Experiments find that NaNO2 (orthorhombic, eps33, clamped, along c) has a static permittivity of 4.18.

Experiment gives Ge (at 10 kHz, 298 K) a static permittivity of 15.7.

Experiment gives NaCl (1 kHz to 10 GHz, 298 K) a static permittivity of 5.9.

Experiments find that Ca0.2Sr0.8SiO3 (ceramic, microwave frequency) has a static permittivity of 6.62.